Measured properties

## In2Te3 (ZnS type, 298 K)
Measured results
band gap: 1.0 eV

## HgTe (zero-gap material)
Measured results
band gap: 0.0 eV